Measured properties

In the laboratory, Si ((111) face, clean cleaved surface, with Co) shows a Schottky barrier for electrons of 0.61 eV.
According to lab measurements, Si ((111) face, n-type; extrapolated to ideality factor 1.01, not corrected for image-force lowering; from I/V at 100-350 K, with Au) has a Schottky barrier for electrons of 0.86 eV.
According to lab measurements, Si (with Mg, 300 K) has a Schottky barrier for electrons of 0.4 eV.
In the laboratory, SiC (6H, laterally homogeneous contact, with Pd) shows a Schottky barrier for electrons of 1.35 eV.
In the laboratory, SiC (P63mc, film, 4H, n-type epilayer, unannealed Ni/Ti/Al triple-layer contact, ideality factor 1.13, with Ni, I-V, 298 K) shows a Schottky barrier for electrons of 1.47 eV.
According to lab measurements, GaAs ((100) face, sputtered and/or annealed clean surface, with Ta) has a Schottky barrier for electrons of 0.7 eV.
According to lab measurements, ZnO (film, N-doped, Zn-polar, grown at 300 C, ideality factor 1.8, with Au) has a Schottky barrier for electrons of 0.66 eV.
According to lab measurements, SiC (P63mc, (0001) face, 4H, as deposited, with Ni) has a Schottky barrier for electrons of 1.45 eV.